- Ba2MgUO6 (298.15 K): formation enthalpy (measured) -3245.9 kJ/mol
- ICl3 (298 K): formation enthalpy (measured) -89.5 kJ/mol